{"formula": "PBr3", "source": "lab-measured", "melting point [K]": 233}